Task: give the experimental result for Ni2MnGa (Fm-3m, L2_1, per formula unit, one Mn, for Mn).
Answer: effective paramagnetic moment 4.75 μB

Task: give the experimental result for YbB12 (polycrystal, Curie-Weiss fit, 90 to 1200 K, for Yb).
Answer: effective paramagnetic moment 4.28 μB

Q: What effective paramagnetic moment has been measured for CoSb (P63/mmc, NiAs type, for Co)?
A: 1.36 μB.

Task: give the experimental result for Ti10O19 (per Ti atom, Curie-Weiss fit with temperature-independent term, above the transition up to 500 K, for Ti).
Answer: effective paramagnetic moment 0.738 μB

Q: What effective paramagnetic moment has been measured for FeSi (above 443 K, for Fe)?
A: 2.55 μB.

Q: What effective paramagnetic moment has been measured for YbFe4P12 (Im-3, filled skutterudite, for Yb)?
A: 3.58 μB.

Q: What effective paramagnetic moment has been measured for SmS (for Sm)?
A: 3.5 μB.

Q: What effective paramagnetic moment has been measured for MnS (P63mc, wurtzite, for Mn)?
A: 6.11 μB.

Q: What effective paramagnetic moment has been measured for Rb2RhF6 (for Rh, 90 K)?
A: 1.75 μB.

Task: give the experimental result for UPtGa5 (Curie-Weiss fit above 500 K, for U, along [100]).
Answer: effective paramagnetic moment 3.2 μB

Task: give the experimental result for Ce2O3 (hexagonal, for Ce).
Answer: effective paramagnetic moment 2.56 μB

Task: give the experimental result for HoAl (for Ho).
Answer: effective paramagnetic moment 11.25 μB